Laboratory data

Cu (approximate typical value) was studied experimentally, and its bulk modulus equals 140 GPa.
Co was studied experimentally, and its bulk modulus equals 182 GPa.
As measured, RhSb3 (Im-3, skutterudite) is found to have a bulk modulus of 95 GPa.
Mg2SiO4 (wadsleyite (β)) was studied experimentally, and its bulk modulus equals 166 GPa.
Mo (isothermal, 298 K) was studied experimentally, and its bulk modulus equals 253.1 GPa.
LiI (Fm-3m, rocksalt, isothermal, from compiled elastic constants, 298 K) was studied experimentally, and its bulk modulus equals 17.27 GPa.
CoFe2O4 (Fd-3m, inverse spinel, reciprocal of measured compressibility, 298 K) was studied experimentally, and its bulk modulus equals 179.4 GPa.
MgO (isothermal, third-order Birch-Murnaghan fit, 300 K) was studied experimentally, and its bulk modulus equals 153 GPa.
Fe2O3 (R-3c, hematite) was studied experimentally, and its bulk modulus equals 228 GPa.
As measured, ZnO (4-coordinate) is found to have a bulk modulus of 142.6 GPa.
Mo (cubic, 298 K) was studied experimentally, and its bulk modulus equals 259.77 GPa.
Al67Zr25Fe8 (Pm-3m, L1_2) was studied experimentally, and its bulk modulus equals 103 GPa.